Values from experiment

| composition | thermal conductivity [W/(m K)], measured |
|---|---|
| Sn (300 K) | 65.5 |
| TlCl (cubic, 311 to 354 K) | 0.75 |
| S (77 K) | 0.67 |
| AlN (ceramic, commercial sintered substrate plate) | 180 |
| Y2.91Yb0.09Al5O12 (Ia-3d, garnet, 3 mol% Yb doped, 298 K) | 7.6 |
| Cu0.706Zn0.294 (293 K) | 109 |
| Zn (polycrystal, cast, 99.993% Zn) | 113 |
| Mg(NO3)2(H2O)6 | 0.67 |
| Al2O3 (ceramic, 99.5% alumina commercial ceramic, density 3.86) | 29.3 |
| Al2SiO4F2 (topaz, along c, 298 K) | 23.4 |
| Si3N4 (ceramic, dense ceramic) | 30 |
| Fe0.9888Mn0.0112 | 54.8 |
| CeO2 (sample density 6.20 g/cm3, 320 K) | 11.7 |
| Ta2Be17 (1033 K) | 29.9 |
| Cu (second specimen, 288 K) | 401.6 |
| Si3N4 (ceramic, pressureless sintered, 1273 K) | 14 |